formula, source, effective paramagnetic moment [μB]
(NH4)2FeF5(H2O) (for Fe), experimental, 5.97
"Eu2(SO4)3(H2O)8 (for Eu, 300 K)", experimental, 3.42